CuTeBr
Bandgap: 1.4 eV

Cu₂Se
Bandgap: 1.2 eV